Values from experiment

According to lab measurements, Fe (bcc, 200 K) has a linear thermal expansion coefficient of 10.1 10⁻⁶/K.

In the laboratory, Al2TiO5 (along b, 293 to 1273 K) shows a linear thermal expansion coefficient of 11.8 10⁻⁶/K.